Reported measurements

Cu8Bi12S22 (C2/m, at 400 nm, hodrushite, R2, polished section) was studied experimentally, and its reflectance equals 39.8 %.

As measured, Rh (film, at 1200 nm, evaporated on glass, 293 K) is found to have a reflectance of 85 %.

As measured, Cr (at 124 nm) is found to have a reflectance of 12 %.

Au (at 450 nm, 583 K) was studied experimentally, and its reflectance equals 38 %.

Pd2Sn (Pnma, at 580 nm, paolovite, R1 polarisation, natural mineral) was studied experimentally, and its reflectance equals 50.9 %.

Ti (at 308 nm) was studied experimentally, and its reflectance equals 38 %.

As4S (at 400 nm, duranusite, R2, higher of two polarisations) was studied experimentally, and its reflectance equals 42 %.

MgFe2O4 (at 546 nm, magnesioferrite, natural mineral, may contain Fe2+, Mn, Al, Ti) was studied experimentally, and its reflectance equals 17.5 %.

Pb9Sb8S21 (C2/c, at 580 nm, R1 polarisation) was studied experimentally, and its reflectance equals 35.3 %.

As measured, FeAs2 (Pnnm, at 640 nm, loellingite, R1, polarised, natural mineral) is found to have a reflectance of 53.9 %.

Ni (at 632 nm) was studied experimentally, and its reflectance equals 65 %.

As measured, Zn (at 2000 nm, approximate) is found to have a reflectance of 92 %.